Laboratory data

compound & method & volume thermal expansion coefficient [10⁻⁶/K] \\
\hline
Mg2Al4Si5O18 (cordierite, mineral sample, 297 to 1048 K) & experiment & 7 \\
Mg2SiO4 (Fd-3m, spinel, in vacuum, from Grüneisen-theory fit to measured V/V0, 294 K) & experiment & 15 \\
Bi2Se3 (solid, mean from room temperature to melting point) & experiment & 42 \\
CaMgSi2O6 (diopside, 293 to 673 K) & experiment & 25 \\
CaF2 & experiment & 57 \\
SO3 (83 to 195 K) & experiment & 280 \\
Pt (293 K) & experiment & 27 \\
CaO (from fit to measured volumes, 2073 K) & experiment & 50 \\
MgGeO3 (R-3, ilmenite, 299 to 1023 K) & experiment & 22 \\
C (graphite, 293 K) & experiment & 24 \\
Ce (γ, 297 K) & experiment & 19 \\
CsCl (303 to 348 K) & experiment & 149 \\
CaAl2Si2O8 (anorthite, 1073 K) & experiment & 20 \\
Fe (600 K) & experiment & 45 \\
Fe3O4 (magnetite, 293 to 673 K) & experiment & 35 \\
CaMg0.5AlSi1.5O6 (C2/c, clinopyroxene, mean from room temperature) & experiment & 29 \\